Experimental results

| composition | static permittivity, measured |
|---|---|
| LaScO3 (amorphous, film, approximate, same value for all three scandates) | 22 |
| CuBr | 9.9 |
| Zn2SiO4 (ceramic, willemite, millimeter-wave frequency) | 6.6 |
| LaSrAlO4 (ceramic, microwave frequency (GHz)) | 17.1 |
| K5Sr22Nb51O152 (tetragonal tungsten bronze, polydomain, at 15 kHz, along c, 295 K) | 1300 |
| Se (amorphous, temperature doubtful, printed as about 20 K) | 6 |
| BeO (ceramic, at 1 MHz, 99.5% purity beryllia) | 6.7 |
| P (white, at 80 cm wavelength) | 4.1 |
| C (Fd-3m, diamond, low frequency) | 5.7 |
| Al2O3 (sapphire, 50 Hz to 1 GHz, in the basal plane, 293 K) | 9.4 |
| KBr (100 Hz to 10 GHz, 360 K) | 4.97 |
| CaF2 | 6.7 |